[experimental] GeTe (incongruent): melting point = 725 °C
[experimental] Si(SiCl3)3(Si2Cl5): melting point = 320 °C
[experimental] ZnTe (F-43m, zincblende): melting point = 1298 °C
[experimental] SiO2 (quartz): melting point = 1470 °C
[experimental] Au0.51Cd0.49 (Pm-3m, B2): melting point = 626 °C
[experimental] SiO2: melting point = 1702 °C
[experimental] Sb4Cl5F15: melting point = 80 °C
[experimental] Be3Al2Si6O18 (beryl (emerald)): melting point = 1410 °C
[experimental] Li2B4O7: melting point = 920 °C
[experimental] CsZrF5 (α): melting point = 490 °C
[experimental] AuSn (congruent): melting point = 425 °C
[experimental] Cu0.7Zn0.3 (70/30 brass): melting point = 935 °C
[experimental] Gd2Ge2O7: melting point = 1770 °C
[experimental] Mg2Al4Si5O18 (ceramic, cordierite, high-density grade, zero open porosity): melting point = 1450 °C
[experimental] ZrO2 (in H2): melting point = 2663 °C
[experimental] Cs2MnF4 (pyrohydrolysis excluded): melting point = 620 °C
[experimental] (PNBr2)3 (orthorhombic): melting point = 190 °C
[experimental] CaClF (incongruent): melting point = 737 °C
[experimental] NaTe3: melting point = 455 °C
[experimental] AgGaGe5Se12 (orthorhombic): melting point = 707 °C
[experimental] BeO: melting point = 2548 °C
[experimental] Fe2SiO4 (fayalite): melting point = 1205 °C
[experimental] NaNH4HPO4(H2O)4 (melt decomposes): melting point = 79 °C
[experimental] Gd2S3: melting point = 1887 °C